Experimental results

formula, source, heat of fusion [kcal/mol]
Na2SiO3, experimental, 12.5
CrO3, experimental, 3.4
NaClO3, experimental, 5.29
SrCl2, experimental, 3.88
CaCl2(H2O)6, experimental, 9.64
SrCl2, experimental, 4.1
Se, experimental, 1.472
BaSO4, experimental, 9.7
"Ar (solid, triple point)", experimental, 0.281
Sn, experimental, 1.73
K2SiO3, experimental, 11.5
K2S6, experimental, 6.3